- SiO2 (at 755 nm, quartz): refractive index (lab-measured) 1.543
- TiO2 (film, at 589 nm, sol-gel dip coating, crystalline): refractive index (lab-measured) 2.25
- Al0.5Ga0.5As (at 676.6 nm): refractive index (lab-measured) 3.5
- Ce(SO4)2(H2O)4 (at 589 nm, greatest principal value): refractive index (lab-measured) 1.784